Experimental results

Task: give the experimental result for Pd.
Answer: Young's modulus 121 GPa

Task: give the experimental result for Ta4ZrC5 (about 91% dense, 298 K).
Answer: Young's modulus 406.4 GPa

Task: give the experimental result for BN (film, hexagonal, multilayer grown on Fe, in the basal plane).
Answer: Young's modulus 1160 GPa

Q: What Young's modulus has been measured for Al6Si2O13 (ceramic, mullite)?
A: 246 GPa.

Q: What Young's modulus has been measured for Fe (along [100])?
A: 135 GPa.

Q: What Young's modulus has been measured for Nb (Im-3m, bcc, 293 K)?
A: 103.95 GPa.

Task: give the experimental result for SiC (F-43m, film, 3C).
Answer: Young's modulus 395 GPa

Task: give the experimental result for Cr3C2 (orthorhombic, approximate value).
Answer: Young's modulus 400 GPa

Q: What Young's modulus has been measured for Mo2C (β, hexagonal L'3)?
A: 533 GPa.

Task: give the experimental result for WC (ceramic, typical value).
Answer: Young's modulus 689 GPa

Task: give the experimental result for Ti (commercially pure Grade 1).
Answer: Young's modulus 102.7 GPa

Task: give the experimental result for Al2O3 (ceramic, 99.5% Al2O3, density 3.8 g/cm3).
Answer: Young's modulus 384 GPa

Q: What Young's modulus has been measured for NaBr (Fm-3m, polycrystal, NaCl structure, Voigt-Reuss-Hill average of single-crystal constants, 298 K)?
A: 29.26 GPa.

Task: give the experimental result for CdTe.
Answer: Young's modulus 40 GPa

Task: give the experimental result for Cr2AlC.
Answer: Young's modulus 288 GPa

Q: What Young's modulus has been measured for C (graphite, along c)?
A: 36 GPa.